formula & method & diffusion prefactor D0 [cm²/s] \\
\hline
Fe0.1Ni0.9 (polycrystal, chemical interdiffusion coefficient, for Ni, 1193 to 1573 K) & experiment & 3.1 \\
Mg2SiO4 (olivine, for Ca, along [001]) & experiment & 72 \\
Si (for B) & experiment & 12 \\
Mg (for Mg, in the basal plane, 773 to 903 K) & experiment & 1.8 \\
Si (for Zn) & experiment & 0.1 \\
Zr (α, for O, 923 to 1773 K) & experiment & 16 \\
Al0.9567Zn0.0433 (for Zn, 633 to 883 K) & experiment & 0.35 \\
SiO2 (amorphous, 18O tracer, network oxygen, for O, 1123 to 1523 K) & experiment & 2e-09 \\
Ag0.935Cd0.065 (for Ag, 844 to 1181 K) & experiment & 0.31 \\
KBr (powder, for Tl, 433 to 449 K) & experiment & 0.0019 \\
UO2.1 (for O, 773 to 1073 K) & experiment & 0.00027 \\
In (interstitial, for Au) & experiment & 0.01 \\